Values from experiment

- In (N1 (4s), for In): core-level binding energy (experimental) 122 eV